Experiments find that Na2Al2Si3O10(H2O)2 (natrolite, specific gravity of natural mineral) has a density of 2.2 g/cm³.
Experiments find that Er2(SO4)3 (Pbcn, orthorhombic) has a density of 3.8 g/cm³.
Experiments find that Pb (approximate mean of several sources) has a density of 11 g/cm³.
Experiment gives HgS (α) a density of 8.2 g/cm³.
Experiments find that Na1.71Mg0.71Al10.29O17 (β''-Al2O3) has a density of 3.3 g/cm³.
Experiment gives Ag5Te3 (P6/mmm, stützite, measured on natural mineral) a density of 8 g/cm³.
Experiments find that Pt (given as relative density) has a density of 22 g/cm³.
Experiment gives NbSi2 a density of 5.5 g/cm³.
Experiment gives Cu2ZnSnS4 a density of 4.4 g/cm³.
Experiments find that HfSi2 (orthorhombic, theoretical density) has a density of 8 g/cm³.
Experiments find that CaTiO3 (orthorhombic) has a density of 4.1 g/cm³.
Experiments find that MgAl2O4 (cubic) has a density of 3.6 g/cm³.
Experiments find that Ca5(PO4)3F (fluorapatite) has a density of 3.2 g/cm³.
Experiment gives CuS (covellite, given as specific gravity) a density of 4.6 g/cm³.
Experiments find that FeSiO3 (orthoferrosilite) has a density of 3.9 g/cm³.
Experiment gives BaVSi2O7 (suzukiite) a density of 4 g/cm³.